Values from experiment

[measured] GaAs (light holes): hole mass = 0.076 m_e
[measured] GaSb (F-43m, zincblende, averaged over directions, light holes): hole mass = 0.043 m_e
[measured] AlSb: hole mass = 0.4 m_e
[measured] Si (density-of-states): hole mass = 0.61 m_e